Laboratory data

formula & method & density [g/cm³] \\
\hline
SnO2 (P42/mnm, cassiterite (rutile structure), 298 K) & experiment & 6.975 \\